Reported measurements

## In2O3 (300 K)
Experimental results
heat capacity: 100.5 J/(mol K)